Measured properties

composition, source, static permittivity
"Ba0.64Sr0.36TiO3 (film, at 200 Hz, 3 um thick film, near Curie temperature)", measured, 594
"Pb2NiWO6 (ceramic, cubic, approximate value, 298 K)", measured, 50
"Yb2O3 (film, cubic, thin film)", measured, 12
"Ba2Ti9O20 (ceramic, approximate, microwave frequency)", measured, 40
"AlN (ceramic, typical sintered body)", measured, 9
CaF2 (fluorite), measured, 6.8
"Hg2Cl2 (calomel, in the basal plane, 298 K)", measured, 14
"Al2O3 (ceramic, 99.9% pure, sintered, at 10 GHz, 1073 K)", measured, 11
"Pb0.95(Ag0.025Bi0.025)(Zr0.52Ti0.48)O3 (ceramic, poled, eps33 at constant stress)", measured, 1580
"SiO2 (α-quartz, at about 10 MHz, constant stress, along c, 293 K)", measured, 4.6
"BaTiO3 (perpendicular to polar axis, in the basal plane, 300 K)", measured, 4100
InP (used at 300 GHz), measured, 12
"CaSm0.5Nb0.5O3 (ceramic, microwave frequency)", measured, 25
"SiO2 (amorphous, quartz glass fibre, 99.9% pure)", measured, 3.8
"Cr2O3 (R-3c, corundum, in the basal plane, 298 K)", measured, 10
"Ba3ZnTa2O9 (ceramic, at microwave frequency)", measured, 29
"Sr0.25Ba0.75Nb2O6 (tungsten bronze, at 0.01 MHz, along c, 298 K)", measured, 250
"Al2O3 (ceramic, at 1 kHz, 298 K)", measured, 9.5
"Ca2Nb2O7 (monoclinic, constant strain, 33 component)", measured, 45
"Ba0.79Sr0.21Ti5O11 (ceramic, microwave frequency, hot pressed at 1050 C)", measured, 42
"TiO2 (film, anodized, at 1 kHz, 298 K)", measured, 50
"BeO (ceramic, at 1 MHz, substrate ceramic, density 2.85 g/cm3)", measured, 6.7
"Al2O3 (sapphire, approximate, microwave substrate, in the basal plane)", measured, 9.4
"Si0.63C0.37 (amorphous, film, hydrogenated)", measured, 6.3